| formula | birefringence, measured |
|---|---|
| HgGa2S4 (I-4, defect chalcopyrite, approximate) | 0.06 |
| SiO2 (P42/mnm, at 589 nm, stishovite, uniaxial positive) | 0.027 |
| LiNaCO3 (triclinic, approximate) | 0.13 |
| YVO4 (at 589 nm, positive uniaxial) | 0.23 |
| CaMn4Si5O15 (rhodonite) | 0.013 |
| CaSO4 (at 589 nm, anhydrite) | 0.04 |
| SiO2 (cristobalite, tetragonal) | 0.005 |
| DyFeO3 (Pnma, at 633 nm, orthorhombic perovskite) | 0.034 |
| TiO2 (P42/mnm, at 589 nm, rutile) | 0.28 |
| CaB2Si2O8 (at 589 nm, danburite) | 0.007 |
| Ca(OH)2 (portlandite, optically negative) | 0.029 |
| Ca5(PO4)3Cl (chlorapatite) | 0.001 |
| Al2O3 (R-3c, corundum, average value for the natural mineral) | 0.0085 |
| SiO2 (at 589 nm, β-quartz) | 0.0066 |
| Al2O3 (corundum, colourless sapphire gemstone) | 0.008 |
| Co(NH3)6Cl3 (at 589 nm) | 0.006 |
| FeCO3 (R-3c, at 589 nm, siderite) | 0.24 |
| CaCO3 (R-3c, at 1000 nm, calcite) | 0.16 |
| KAlSi3O8 (orthoclase, average value for the natural mineral) | 0.005 |
| Li2B4O7 (at 1014 nm) | 0.055 |
| MnBe(PO4)(OH) (at 589 nm, väyrynenite) | 0.026 |
| ZrSiO4 (zircon, normal (not metamict) type) | 0.058 |
| Na2Al2Si3O10(H2O)2 (at 589 nm, natrolite) | 0.012 |
| MgAl2(SO4)4(H2O)22 (at 589 nm, pickeringite) | 0.007 |
| Ca2MgSi2O7 (åkermanite) | 0.008 |
| Na2Ca2(Al2Si3O10)3(H2O)8 (C2, mesolite) | 0.001 |
| MoS2 | 2.3 |
| Be3Al2Si6O18 (at 589 nm, beryl, synthetic emerald, approximate value) | 0.003 |
| PbZn(VO4)(OH) (descloizite) | 0.17 |
| Ca6Si6O17(OH)2 (at 589 nm, xonotlite) | 0.01 |
| Al2O3 (R-3c, at 589 nm, corundum, sapphire gem) | 0.008 |
| CaSiO3 (at 589 nm, wollastonite, gamma minus alpha, wollastonite and parawollastonite alike) | 0.015 |